Q: What resistivity has been measured for Ni (ideally pure, 150 K)?
A: 2.2 μΩ cm.

Task: give the experimental result for Mo2B5 (Mo2B5 type).
Answer: resistivity 25 μΩ cm

Q: What resistivity has been measured for Bi (trigonal, along c, 273 K)?
A: 143 μΩ cm.

Q: What resistivity has been measured for TiN (bulk)?
A: 22 μΩ cm.

Task: give the experimental result for K2P8W32O112 (ceramic, sintered, 300 K).
Answer: resistivity 670 μΩ cm

Q: What resistivity has been measured for Os (hcp, 273 K)?
A: 8.1 μΩ cm.

Q: What resistivity has been measured for Lu (hexagonal, 290 to 300 K)?
A: 58 μΩ cm.

Q: What resistivity has been measured for Co (303 K)?
A: 6.6 μΩ cm.

Task: give the experimental result for Sn (residual resistivity subtracted, 200 K).
Answer: resistivity 7 μΩ cm

Q: What resistivity has been measured for Fe0.51Ni0.49 (nominal 50% Ni by weight)?
A: 45 μΩ cm.

Task: give the experimental result for Hf (α hcp).
Answer: resistivity 30 μΩ cm

Q: What resistivity has been measured for Fe0.7137Al0.2863 (peak value of resistivity versus temperature, annealed, 763 K)?
A: 250 μΩ cm.

Task: give the experimental result for Rb (bcc, 273 K).
Answer: resistivity 11 μΩ cm

Task: give the experimental result for TiB2 (16.5 and 90 deg orientation to growth axis, crystal length 1.5 cm, 298 K).
Answer: resistivity 6.7 μΩ cm

Q: What resistivity has been measured for Pt0.552Rh0.448 (annealed)?
A: 18 μΩ cm.

Q: What resistivity has been measured for W (polycrystal, well annealed, 293 K)?
A: 5.6 μΩ cm.

Q: What resistivity has been measured for Pt0.892Rh0.108 (6 wt% Rh)?
A: 18 μΩ cm.

Q: What resistivity has been measured for Bi (along c, 300 K)?
A: 135 μΩ cm.

Task: give the experimental result for Au (commercially pure, 298 K).
Answer: resistivity 2.4 μΩ cm

Q: What resistivity has been measured for Ir (273 K)?
A: 4.7 μΩ cm.

Q: What resistivity has been measured for Ni0.349Fe0.651 (36 wt% Ni permalloy, 298 K)?
A: 75 μΩ cm.

Task: give the experimental result for Hf (hexagonal, in the basal plane, 273 K).
Answer: resistivity 32 μΩ cm

Task: give the experimental result for Cr2GeC (300 K).
Answer: resistivity 72 μΩ cm

Q: What resistivity has been measured for Pb (conductivity, cold pressed, 469.3 K)?
A: 37 μΩ cm.

Task: give the experimental result for Zn (hexagonal, electrical conductivity, in the basal plane, 273 K).
Answer: resistivity 5.4 μΩ cm

Q: What resistivity has been measured for V (film, lowest reported thin-film value, 295 K)?
A: 26 μΩ cm.

Q: What resistivity has been measured for Ga (along b)?
A: 8 μΩ cm.

Task: give the experimental result for Cu0.706Zn0.294 (polycrystal, 350 K).
Answer: resistivity 6.7 μΩ cm

Task: give the experimental result for K (residual resistivity subtracted, 295 K).
Answer: resistivity 7.2 μΩ cm

Q: What resistivity has been measured for W (293 K)?
A: 5.5 μΩ cm.

Q: What resistivity has been measured for Eu (polycrystal, 78.2 K)?
A: 60 μΩ cm.

Task: give the experimental result for Al65Cu22Ru13 (icosahedral quasicrystal, 300 K).
Answer: resistivity 2600 μΩ cm